Reported measurements

| formula | thermal conductivity [W/(cm K)], experimental |
|---|---|
| GaP (cubic, 300 K) | 0.77 |